{"formula": "Au (Fm-3m, fcc, 293 K)", "source": "experimental", "resistivity [μΩ cm]": 2.05}
{"formula": "TiC", "source": "experimental", "resistivity [μΩ cm]": 126}
{"formula": "Ta (273 K)", "source": "experimental", "resistivity [μΩ cm]": 13.9}
{"formula": "Pt0.910W0.090 (polycrystal, 8.5 wt% W, solid solution alloy wire)", "source": "experimental", "resistivity [μΩ cm]": 60}
{"formula": "Fe0.51Ni0.49 (polycrystal)", "source": "experimental", "resistivity [μΩ cm]": 50}
{"formula": "Au (conductivity)", "source": "experimental", "resistivity [μΩ cm]": 2.19}
{"formula": "Cu (annealed, IACS standard value, 293 K)", "source": "experimental", "resistivity [μΩ cm]": 1.7241}
{"formula": "Cu (273 K)", "source": "experimental", "resistivity [μΩ cm]": 1.59}
{"formula": "Fe (0.05% impurities)", "source": "experimental", "resistivity [μΩ cm]": 10}
{"formula": "Ti (P63/mmc, polycrystal, hcp, sample with 2.0 uohm cm at 4 K, 273 K)", "source": "experimental", "resistivity [μΩ cm]": 41}
{"formula": "Cd (P63/mmc, hcp, 173 K)", "source": "experimental", "resistivity [μΩ cm]": 4.8}
{"formula": "Cu (conductivity, annealed, IACS standard value, 293 K)", "source": "experimental", "resistivity [μΩ cm]": 1.724}
{"formula": "Ag0.5968Pd0.4032 (300 K)", "source": "experimental", "resistivity [μΩ cm]": 21.2}
{"formula": "Ti5Si3 (P63/mcm, D8_8, Mn5Si3 type)", "source": "experimental", "resistivity [μΩ cm]": 55}
{"formula": "Be (polycrystal, 100 K)", "source": "experimental", "resistivity [μΩ cm]": 0.133}
{"formula": "NbC0.965 (ceramic, sintered at 3000 C, 300 K)", "source": "experimental", "resistivity [μΩ cm]": 41.3}
{"formula": "Li (295 K)", "source": "experimental", "resistivity [μΩ cm]": 9.36}
{"formula": "Ag (Fm-3m, fcc, electrical conductivity, 300 K)", "source": "experimental", "resistivity [μΩ cm]": 1.61}
{"formula": "Pt0.9Ir0.1", "source": "experimental", "resistivity [μΩ cm]": 22}
{"formula": "Ti (bulk)", "source": "experimental", "resistivity [μΩ cm]": 47}
{"formula": "Cu (conductivity, pure, 273 K)", "source": "experimental", "resistivity [μΩ cm]": 1.58}
{"formula": "La (P63/mmc, A3 (hexagonal), 273 K)", "source": "experimental", "resistivity [μΩ cm]": 62.4}
{"formula": "Cd (273 K)", "source": "experimental", "resistivity [μΩ cm]": 7.07}
{"formula": "Mn (γ (fcc), 293 K)", "source": "experimental", "resistivity [μΩ cm]": 40}